When Na2S2 (298 K) is measured, the standard entropy is 25 cal/(mol K).
When Al18B4O33 (298 K) is measured, the standard entropy is 156 cal/(mol K).
When FeSiO3 (ferrosilite, 298 K) is measured, the standard entropy is 22 cal/(mol K).
Researchers measured PuH2 (298 K) and found that its standard entropy is 14 cal/(mol K).
Researchers measured Ca2SiO4 (298 K) and found that its standard entropy is 30 cal/(mol K).
Researchers measured CuGa2O4 (298 K) and found that its standard entropy is 35 cal/(mol K).
Researchers measured CaAl(AlSi)O6 (Ca-Al pyroxene, 298 K) and found that its standard entropy is 35 cal/(mol K).
When As2S3 (298 K) is measured, the standard entropy is 39 cal/(mol K).
Researchers measured Pb (298 K) and found that its standard entropy is 16 cal/(mol K).
Researchers measured FeBr2 (298 K) and found that its standard entropy is 33 cal/(mol K).
Researchers measured CoSO4 (298 K) and found that its standard entropy is 27 cal/(mol K).
Researchers measured Yb (298 K) and found that its standard entropy is 14 cal/(mol K).
Researchers measured USb2 (powder, 298.15 K) and found that its standard entropy is 34 cal/(mol K).
Researchers measured SiO2 (tridymite, 298 K) and found that its standard entropy is 11 cal/(mol K).
Researchers measured TlBr (298 K) and found that its standard entropy is 29 cal/(mol K).
When HgCl2 (298 K) is measured, the standard entropy is 33 cal/(mol K).
When NaBr (298 K) is measured, the standard entropy is 20 cal/(mol K).
Researchers measured B2O3 (amorphous, 298 K) and found that its standard entropy is 19 cal/(mol K).
When CuFe2O4 (298 K) is measured, the standard entropy is 35 cal/(mol K).
When Tb (298.15 K) is measured, the standard entropy is 17 cal/(mol K).
Researchers measured MnS2 (Pa-3, hauerite (pyrite type), 298.15 K) and found that its standard entropy is 24 cal/(mol K).
When Se (trigonal, 298 K) is measured, the standard entropy is 10 cal/(mol K).
Researchers measured UO3 (β, orthorhombic, 298 K) and found that its standard entropy is 23 cal/(mol K).
Researchers measured FeSi (ε, 298 K) and found that its standard entropy is 11 cal/(mol K).
When Cr23C6 (298 K) is measured, the standard entropy is 145 cal/(mol K).
When PbI2 (CdI2 type, 298 K) is measured, the standard entropy is 42 cal/(mol K).
When YH3 (hexagonal close-packed, 298.15 K) is measured, the standard entropy is 10 cal/(mol K).
When Mg3(AsO4)2 is measured, the standard entropy is 54 cal/(mol K).
Researchers measured In (298 K) and found that its standard entropy is 14 cal/(mol K).
When CdCl2(H2O)2.5 (298 K) is measured, the standard entropy is 56 cal/(mol K).
When UO2 (Fm-3m, uraninite, 298.15 K) is measured, the standard entropy is 19 cal/(mol K).
Researchers measured KBr (298 K) and found that its standard entropy is 23 cal/(mol K).